Values from experiment

- Fe2O3 (R-3c, powder, hematite, from six-line magnetic pattern, (V2-V1+V5-V6)/2; mixed with ZnO, heated 490 C for 2 h, for Fe, 298 K): quadrupole splitting (measured) 0.227 mm/s
- Fe2TiO5 (pseudobrookite, approximate, Fe3+, broad doublet, for Fe, 298 K): quadrupole splitting (measured) 0.55 mm/s
- FeCl3(NH4Cl)2(H2O) (for Fe, 298 K): quadrupole splitting (measured) 0.3 mm/s
- Ge0.33Te0.67 (amorphous, film, mean value, as-sputtered, for Te): quadrupole splitting (measured) 7.8 mm/s
- Fe2O3 (γ, magnetically split sextet, for Fe, 298 K): quadrupole splitting (measured) 0.05 mm/s
- Li7Sn3 (2e site, for Sn, 298 K): quadrupole splitting (measured) 0.82 mm/s
- ZnFeF5(H2O)2 (Fe3+ site, for Fe, 300 K): quadrupole splitting (measured) 0.599 mm/s
- Co(OH)2 (β, 57Fe daughter of 57Co dopant, for Fe, 298 K): quadrupole splitting (measured) 2.91 mm/s